Researchers measured Tc0.963Fe0.037 and found that its superconducting temperature is 4.9 K.
When Mo28Re28Ru35Pd4Pt5C30 (fcc) is measured, the superconducting temperature is 2.46 K.